GaN is characterized by an energy gap of around 3.4 eV. Ni3N is a metal ($E_g$ = 0 eV). Bi2Mo2O9 is known to have an energy gap of approximately 3.1 eV. TlMo6Se8 is a metallic conductor, and has no energy gap. What is the energy gap of Be22Mo? It has none, as it is a metal. ZrMo2 is a metal, with no energy gap.